Measured properties

compound, source, standard entropy [J/(mol K)]
KHCO3 (298 K), experimental, 115.5
TiF4 (298.15 K), experimental, 134
"Fe4N (P-43m, cubic, 298 K)", experimental, 155.3
ZrSiO4 (298.15 K), experimental, 84.026
"MnO2 (pyrolusite, 298 K)", experimental, 52.8
"BaC2 (tetragonal, 298 K)", experimental, 88.7
FeCl2(H2O)4 (monoclinic), experimental, 246
SeO3 (298.15 K), experimental, 91.74
"Fe3C (α-cementite, 298 K)", experimental, 101.3
MoO2Cl2, experimental, 135.65
Pb3O4 (298 K), experimental, 212
BaI2 (298.15 K), experimental, 171.1
"UO2.3333 (α, 298.15 K)", experimental, 82.17
"Sb2O3 (β, cubic)", experimental, 132
AuCl3 (298 K), experimental, 148.2
KHSO4 (298 K), experimental, 138
NaBrO3 (298 K), experimental, 128.9
S (298 K), experimental, 32.6
Al2O3 (298 K), experimental, 51.07
"KMg3AlSi3O10(OH)2 (phlogopite, 298 K)", experimental, 334.6
"SiO2 (alpha quartz, 298.15 K)", experimental, 41.46
"FeS (pyrrhotite-α, 298 K)", experimental, 60.29
Mn3C, experimental, 98.74
"NH4Br (solid, 298 K)", experimental, 113
"Ni (cubic, 298 K)", experimental, 30
"Mg2Si2O6 (P21/c, clinoenstatite, 298 K)", experimental, 134.5
MgTiO3 (298 K), experimental, 74.52
MgMoO4 (298 K), experimental, 118.8
"Al (Fm-3m, fcc, 298.15 K)", experimental, 28.33
Na3VO4 (298 K), experimental, 189.6
"CaMgSi2O6 (diopside, 298.15 K)", experimental, 142
"MoO3 (Pnma, orthorhombic, 298 K)", experimental, 77.7